When Zr(NaPO4)2 (polycrystal, α, phase F, anhydrous, pressed disc, interlayer spacing 8.38 A, for Na) is measured, the activation energy of ionic conduction is 15.7 kcal/mol.
When Ag7I4PO4 (for Ag) is measured, the activation energy of ionic conduction is 3.8 kcal/mol.